Reported measurements

[lab-measured] MgFe2O4 (spinel, 10% of Mg on tetrahedral sites, 298 K): saturation magnetisation = 0.14 T
[lab-measured] Fe (Im-3m, bcc, 4.2 K): saturation magnetisation = 2.199 T
[lab-measured] Fe (carbonyl iron): saturation magnetisation = 2.15 T
[lab-measured] Mg0.95Mn0.19Fe1.86O4 (ceramic, 298 K): saturation magnetisation = 0.2 T
[lab-measured] MnFe2O4 (Fd-3m, spinel, 0 K): saturation magnetisation = 0.704 T
[lab-measured] Mg0.7Zn0.2Mn0.1Fe1.9O4 (ceramic, 298 K): saturation magnetisation = 0.305 T
[lab-measured] CrO2 (film, epitaxial on TiO2, 5 K): saturation magnetisation = 0.817 T
[lab-measured] NiMnSb (F-43m, C1b): saturation magnetisation = 0.929 T
[lab-measured] BaFe12O19 (P63/mmc, M structure (magnetoplumbite), 293 K): saturation magnetisation = 0.4775 T
[lab-measured] Fe (293 K): saturation magnetisation = 2.154 T
[lab-measured] TmFeO3 (orthoferrite, weak net moment of canted antiferromagnet): saturation magnetisation = 0.0141 T
[lab-measured] Fe (high-purity iron annealed in hydrogen, saturation induction, 293 K): saturation magnetisation = 2.16 T